Reported measurements

By experiment, one obtains for KPr(SO4)2 (triclinic cell) a unit cell of a = 6.94 Å, b = 5.39 Å, c = 8.47 Å.
Measurements on Cu1.96S (tetragonal) yield a unit cell of a = 4.008 Å, c = 11.268 Å.
Measurements on LiFePO4 (olivine (triphylite), Pmnb setting) yield a unit cell of a = 6.011 Å, b = 10.338 Å, c = 4.695 Å.
Measurements on Eu(OH)2(H2O) (Sr(OH)2.H2O type) yield a unit cell of a = 6.701 Å, b = 6.197 Å, c = 3.652 Å.
By experiment, one obtains for ZnGeN2 (wurtzite-like monoclinic) a unit cell of a = 3.167 Å, b = 5.194 Å, c = 3.167 Å.
By experiment, one obtains for CaMgSi2O6 (diopside) a unit cell of a = 9.72 Å, b = 8.91 Å, c = 5.25 Å.
Measurements on PbSnS3 (orthorhombic) yield a unit cell of a = 8.738 Å.
Measurements on Cs3As2Cl9 (K7_3 type) yield a unit cell of a = 7.38 Å, c = 8.93 Å.